Measured properties

formula, source, density [g/cm³]
CaCe(CO3)2F (synchisite), measured, 3.9
"RhBiSe (pyrite-type derivative, ordered, 298 K)", measured, 10.47
TiS2 (approximate), measured, 3.22
"Zn3(AsO4)2(H2O)2 (warikahnite, calculated from unit cell)", measured, 4.29
"Ba(UO2)3O3(OH)2(H2O)3 (Pc, protasite, calculated from X-ray cell)", measured, 5.827
"SrAl3(PO4)2(OH)5(H2O) (goyazite, calculated from X-ray cell)", measured, 3.265
CsH2PO4, measured, 3.2
"Al (polycrystal, 99.5% pure, as cast)", measured, 2.7
TiSi, measured, 4.32
"UO2 (Fm-3m, fluorite, very pure sample)", measured, 10.96
B10.4C, measured, 2.465
"GaTlSiS4 (orthorhombic, X-ray density)", measured, 4.25
Mg(H2SbO4)2(H2O)10 (specific gravity), measured, 2.57
"NaBe4SbO7 (P63mc, swedenborgite, natural crystal, minor Ca, Mg, P)", measured, 4.285
"InSb (F-43m, zincblende, solid at the melting point)", measured, 5.74
Yb5Si3, measured, 8.682